Researchers measured KICl4 (P21/c, monoclinic, H0_10, 298 K) and found that its formation enthalpy is -570 kJ/mol.